Laboratory data

formula, source, bulk modulus [GPa]
"Mg1.7Fe0.22SiH0.16O4 (Fd-3m, hydrous ringwoodite, adiabatic, aggregate average)", experimental, 176